| compound | unit cell, measured |
|---|---|
| Dy0.33TaO3 (monoclinic perovskite) | a = 3.83 Å, b = 3.83 Å, c = 7.75 Å |
| Pb2Bi2S5 (cosalite) | a = 19.101 Å |
| (NH4)7Ce2(OH)Mo14O48(H2O)18 (triclinic, crystal kept in mother liquor) | a = 20.13 Å, b = 30.15 Å, c = 17.28 Å |
| Ho (hexagonal) | a = 3.58 Å, c = 5.62 Å |